{"formula": "C (Fd-3m, diamond, extrapolated to 0 K, optical measurements, 0 K)", "source": "experimental", "band gap [eV]": 5.3}
{"formula": "C60 (fullerite, electronic (transport) gap, HOMO-LUMO difference, UPS and inverse photoemission)", "source": "experimental", "band gap [eV]": 2.3}
{"formula": "Ru2Si3 (orthorhombic, from intrinsic conduction, high-temperature resistivity)", "source": "experimental", "band gap [eV]": 1.08}
{"formula": "ZnGeN2 (vapor-liquid-solid grown, photoluminescence)", "source": "experimental", "band gap [eV]": 3.4}
{"formula": "AgBr", "source": "experimental", "band gap [eV]": 2.81}
{"formula": "TiO2 (film, undoped)", "source": "experimental", "band gap [eV]": 3.2}
{"formula": "SiC (F-43m, 3C, indirect, 300 K)", "source": "experimental", "band gap [eV]": 2.35}
{"formula": "TiO2 (P42/mnm, rutile, approximate)", "source": "experimental", "band gap [eV]": 3.05}